Values from experiment

By experiment, one obtains for NbCl5 (298 K) a density of 2.73 g/cm³.
Measurements on Rh (Fm-3m, fcc, 293 K) yield a density of 12.44 g/cm³.
Measurements on NiTe2 (melonite) yield a density of 7.575 g/cm³.
By experiment, one obtains for PbBiCu6O4(SeO3)4(OH)(H2O) (favreauite, calculated from X-ray cell, 100 K) a density of 4.851 g/cm³.
By experiment, one obtains for Si (Fd-3m, diamond cubic, solid at melting point, 1685 K) a density of 2.29 g/cm³.
By experiment, one obtains for Ba2SiTe4 (monoclinic, calculated from lattice parameters) a density of 5.2 g/cm³.
By experiment, one obtains for PbWO4 (stolzite) a density of 8.24 g/cm³.
By experiment, one obtains for Sm2Si2O7 (P41, low-temperature form) a density of 5.68 g/cm³.
By experiment, one obtains for Al6Si2O13 (orthorhombic, 293 K) a density of 3.156 g/cm³.
By experiment, one obtains for YB2 (P6/mmm, AlB2 type, X-ray density) a density of 5.07 g/cm³.
Measurements on KAl(NH2)4 (α, orthorhombic) yield a density of 1.45 g/cm³.
Measurements on S (S10, 163 K) yield a density of 2.103 g/cm³.